RbCl | experimental | melting point 988 K
Al2O3 (α) | experimental | melting point 2330 K
KHF2 | experimental | melting point 512 K
SrBr2 | experimental | melting point 916 K
Ag2Se | experimental | melting point 1170 K
ZnIn2Te4 (I-4, defect chalcopyrite) | experimental | melting point 1080 K
N2 (β (hexagonal)) | experimental | melting point 63 K
Mo5Si3 | experimental | melting point 2400 K
HgIn2Te4 (structure assignment uncertain) | experimental | melting point 980 K
Y2O3 (cubic) | experimental | melting point 2680 K
Am (γ) | experimental | melting point 1440 K
Mo (bcc) | experimental | melting point 2890 K
MoC | experimental | melting point 2970 K
Ho (hexagonal) | experimental | melting point 1730 K
Tl9BiTe6 (tetragonal) | experimental | melting point 813 K
MoF6 (cubic) | experimental | melting point 291 K